Going from AgGaSiSe4 to AgI (wurtzite), the band gap rises from 2.63 eV to 3.0 eV.